Laboratory data

Experiments find that GaAs (n-type, Au deposited at 300 K, ideality factor 1.14, with Au, 298 K) has a Schottky barrier for electrons of 0.7 eV.